Values from experiment

[measured] CdO (Fm-3m): electron mobility = 500 cm²/(V s)
[measured] ZnO (film, 4.5e+19 carriers per cm³, n-type, epitaxial on c-plane sapphire, pulsed laser deposited): electron mobility = 18 cm²/(V s)
[measured] GaP0.12As0.88 (1e+18 carriers per cm³, epitaxial, n-type, Se or Te doped, 300 K): electron mobility = 1580 cm²/(V s)
[measured] GaAs (2e+18 carriers per cm³, usual mobility at doping level 2e18 cm-3): electron mobility = 2200 cm²/(V s)
[measured] GaN (film, 2e+18 carriers per cm³, n-type, Si-doped, OMVPE on 6H-SiC, carriers = donor concentration): electron mobility = 257 cm²/(V s)
[measured] SiO2 (amorphous, fused quartz, low-field, drift, 379 K): electron mobility = 14.6 cm²/(V s)
[measured] ZnIn2S4 (R3m, rough value, 298 K): electron mobility = 20 cm²/(V s)
[measured] CdSe (highest experimental value, Hall, 300 K): electron mobility = 650 cm²/(V s)
[measured] BN (F-43m, zincblende, n-type, highest achieved, donor density 6e16 cm-3): electron mobility = 200 cm²/(V s)
[measured] Pb0.99965In0.00035Te0.99965I0.00035 (polycrystal, 6.6e+18 carriers per cm³, n-type, spark plasma sintered, Hall, 300 K): electron mobility = 760 cm²/(V s)
[measured] GaAs (film, 1.2e+16 carriers per cm³, n-type, LPE epitaxial film, Hall): electron mobility = 4930 cm²/(V s)
[measured] InSb (2e+16 carriers per cm³, n-type): electron mobility = 75000 cm²/(V s)
[measured] GaAs (3.6e+17 carriers per cm³, n-type, Te-doped, floating-zone, 300 K): electron mobility = 4200 cm²/(V s)
[measured] GaP0.8As0.2 (5.5e+18 carriers per cm³, Te doped, 125 K): electron mobility = 100 cm²/(V s)
[measured] GaN (film, 1.1e+16 carriers per cm³, unintentionally doped, MOCVD on sapphire, approximate value, Hall, 298 K): electron mobility = 1005 cm²/(V s)
[measured] In0.52Ga0.48As (4e+16 carriers per cm³, n-type, undoped, 77 K): electron mobility = 13140 cm²/(V s)
[measured] CdO (film, undoped, sputtered in pure oxygen, 1390 A thick, Hall, 298 K): electron mobility = 0.16 cm²/(V s)
[measured] C (Fd-3m, diamond, largest measured, nearly pure, 300 K): electron mobility = 1800 cm²/(V s)
[measured] Si3N4 (P31c, trigonal): electron mobility = 29 cm²/(V s)
[measured] InP (2.3e+15 carriers per cm³, n-type, Fe-doped, partly compensated, LEC-grown, Hall, 300 K): electron mobility = 4621 cm²/(V s)
[measured] ZnO (n-type with excess Zn, resistivity 7-30 ohm cm): electron mobility = 125 cm²/(V s)
[measured] TiS2 (P-3m1, polycrystal, 1T, (00l)-textured, degenerate n-type, nonstoichiometric, in the basal plane, Hall, 295 K): electron mobility = 6.8 cm²/(V s)
[measured] CdS (film, 8e+16 carriers per cm³, n-type, In-doped, spray-pyrolysed film): electron mobility = 3 cm²/(V s)
[measured] BN (F-43m, zincblende, 300 K): electron mobility = 200 cm²/(V s)
[measured] In2O3 (film, 6.4e+20 carriers per cm³, doped with 10 wt% SnO2, degenerate n-type, 390 nm film): electron mobility = 15 cm²/(V s)
[measured] HgTe: electron mobility = 32000 cm²/(V s)
[measured] AlAs (F-43m, zincblende, 300 K): electron mobility = 180 cm²/(V s)
[measured] GaAs (typical value, low doping, 300 K): electron mobility = 8500 cm²/(V s)
[measured] SiC: electron mobility = 950 cm²/(V s)
[measured] GaN (film, 1.3e+17 carriers per cm³, 300 K): electron mobility = 612 cm²/(V s)
[measured] In2O3 (film, 5e+20 carriers per cm³, Sn-doped (ITO)): electron mobility = 30 cm²/(V s)
[measured] ZnO (hydrothermal, undoped n-type, peak value, Hall, 100 K): electron mobility = 530 cm²/(V s)